Measured properties

- CdTe (maximum, at Cd pressure of congruent sublimation, for In, 1173 K): solid solubility (measured) 1e+20 per cm³
- GaAs (for Cu): solid solubility (measured) 6e+18 per cm³
- Si (for Al, 1423 K): solid solubility (measured) 2e+19 per cm³
- SiC (film, (0001) face, epitaxial growth on (0001) face, for Al, 2573 K): solid solubility (measured) 1.1e+21 per cm³
- SiC (P63mc, 6H, at above 2500 C, for Ti): solid solubility (measured) 3.3e+17 per cm³
- Si (compared with N solubility at melting point, for C): solid solubility (measured) 3.2e+17 per cm³
- SiC ((000-1) face, for Ga, 2073 K): solid solubility (measured) 2.8e+18 per cm³
- Si (maximum equilibrium (retrograde) solubility, for Bi): solid solubility (measured) 8e+17 per cm³